Reported measurements

According to lab measurements, Nb0.767Mo0.233 (Im-3m, bcc, 300 K) has an elastic constant C44 of 32 GPa.
According to lab measurements, Nb0.755Sn0.245 (300 K) has an elastic constant C44 of 40 GPa.
In the laboratory, UO2 (Fm-3m, fluorite) shows an elastic constant C44 of 64 GPa.
In the laboratory, Li (175 K) shows an elastic constant C44 of 9.6 GPa.
In the laboratory, YNi2B2C (300 K) shows an elastic constant C44 of 64 GPa.
In the laboratory, KC24 (stage-2, from TA phonon dispersion slope, 295 K) shows an elastic constant C44 of 0.89 GPa.
In the laboratory, CsBr (300 K) shows an elastic constant C44 of 7.5 GPa.
In the laboratory, Ni3Al shows an elastic constant C44 of 124 GPa.